Experimental results

## Tm2O3 (Ia-3, polycrystal, Mn2O3 type, 96% dense, 293 K)
Measured results
transverse speed of sound: 2.715 km/s

## Na0.44Ca0.56Al1.56Si2.44O8 (plagioclase, displacement along [100], along [011])
Measured results
transverse speed of sound: 3.48 km/s

## H2O (P63/mmc, ice Ih, 223.15 K)
Measured results
transverse speed of sound: 2.08 km/s

## MgSiO3 (Pbca, polycrystal, ortho-enstatite, linear fit at 20-40 kbar extrapolated to zero pressure, 298 K)
Measured results
transverse speed of sound: 4.943 km/s

## Pb (along [100], 293 K)
Measured results
transverse speed of sound: 1.13 km/s

## Yb (293 K)
Measured results
transverse speed of sound: 1.193 km/s

## KBr0.385I0.615 (Fm-3m, rock salt, Hill average of single-crystal constants, 300 K)
Measured results
transverse speed of sound: 1.477 km/s

## SiO2 (quartz, AC-cut, propagation normal to the cut)
Measured results
transverse speed of sound: 3.32 km/s